Reported measurements

- SrAl4O7 (powder, doped with 15% Dy3+, combustion synthesis, UV absorption): optical gap (measured) 5.11 eV
- TiO2 (I41/amd, film, anatase, indirect allowed transition assumed; sputtered at 20-40% O2; approximate, Tauc plot): optical gap (measured) 3.32 eV
- TiO2 (I41/amd, anatase, indirect): optical gap (measured) 3.2 eV
- CdTe (film, direct, co-sputtered film, Tauc plot): optical gap (measured) 1.5 eV
- AlPO4: optical gap (measured) 8.1 eV
- CdS (film, direct, as deposited, chemical bath pH 8.3, optical transmission): optical gap (measured) 2.45 eV
- Si (amorphous, film, hydrogenated a-Si:H, approximate): optical gap (measured) 1.72 eV
- Ga2O3 (film, β, direct Tauc fit, about 4.1 nm thick film, UV-vis absorption): optical gap (measured) 4.8 eV